Measured properties

La2C3 | lab-measured | Debye temperature 189 K
W (from specific heat between 1/2 and 3/4 of the Debye temperature, calorimetric) | lab-measured | Debye temperature 315 K